Al2O3 | experimental | elastic constant C66 166.7 GPa
LiCsSO4 (orthorhombic, 298 K) | experimental | elastic constant C66 16.7 GPa